Measured properties

composition	bond length (measured) [Å]
Cu4Bi4Se9 (for Se-Se)	2.402
Sb2Se3 (three short bonds, second Sb site, for Sb-Se)	2.732